Values from experiment

formula	density (measured) [g/cm³]
Nb5O12F (orthorhombic, calculated from X-ray cell)	5.09
Mg5(CO3)4(OH)2(H2O)4 (monoclinic)	2.3
LaOBr (powder, Tb-doped phosphor)	6.3
K4Fe(CN)6(H2O)3 (290 K)	1.8533